{"formula": "NH4Cl (solid, 210 K)", "source": "measured", "density [g/cm³]": 1.5621}
{"formula": "Na2MoO4 (Fd-3m, cubic, H1_1 type)", "source": "measured", "density [g/cm³]": 3.6}
{"formula": "Lu (P63/mmc, hcp)", "source": "measured", "density [g/cm³]": 9.7}
{"formula": "AgBr (Fm-3m, rock salt, 300 K)", "source": "measured", "density [g/cm³]": 6.476}
{"formula": "Na2SO4 (Fddd, thenardite, X-ray density from cell)", "source": "measured", "density [g/cm³]": 2.659}
{"formula": "Zn (rolled, 293 K)", "source": "measured", "density [g/cm³]": 7.14}
{"formula": "La0.3333Yb1.6667Zr2O7 (Fm-3m, fluorite, theoretical density from XRD lattice parameter)", "source": "measured", "density [g/cm³]": 7.378}
{"formula": "NaNH4HPO4(H2O)4", "source": "measured", "density [g/cm³]": 1.554}
{"formula": "NbSi2 (P6222, C40)", "source": "measured", "density [g/cm³]": 5.66}
{"formula": "CdO", "source": "measured", "density [g/cm³]": 8.3}
{"formula": "Ni3P", "source": "measured", "density [g/cm³]": 7.66}
{"formula": "Lu3Al5O12 (Ia-3d, garnet, Ce-doped)", "source": "measured", "density [g/cm³]": 6.6}
{"formula": "Cu2S (Aem2, chalcocite (Cu2S III, orthorhombic), 298 K)", "source": "measured", "density [g/cm³]": 5.7924}
{"formula": "MnCl2(H2O)2 (C2/m)", "source": "measured", "density [g/cm³]": 2.272}
{"formula": "CaMg4(AsO3)2F4 (nanlingite, measured specific gravity)", "source": "measured", "density [g/cm³]": 3.927}
{"formula": "K (at STP)", "source": "measured", "density [g/cm³]": 0.862}
{"formula": "SrGeOSe2 (orthorhombic, calculated from X-ray cell)", "source": "measured", "density [g/cm³]": 4.6}
{"formula": "PaCl4 (I41/amd, ThCl4 type, body-centred tetragonal, X-ray density)", "source": "measured", "density [g/cm³]": 4.72}
{"formula": "Na2SO4(H2O)10 (mirabilite, given as specific gravity)", "source": "measured", "density [g/cm³]": 1.48}
{"formula": "NaKCu3O(SO4)3 (C2/c, euchlorine, calculated from X-ray cell)", "source": "measured", "density [g/cm³]": 3.27}
{"formula": "MgB6O7(OH)6(H2O)2 (Pbca, aksaite, calculated from X-ray cell)", "source": "measured", "density [g/cm³]": 1.975}
{"formula": "AgSCN", "source": "measured", "density [g/cm³]": 3.746}
{"formula": "Mg9(SiO4)4(OH)2 (clinohumite)", "source": "measured", "density [g/cm³]": 3.2}
{"formula": "Pu (I4/mmm, δ′, body-centered tetragonal (tI2), phase stable 457 to 479 C)", "source": "measured", "density [g/cm³]": 16}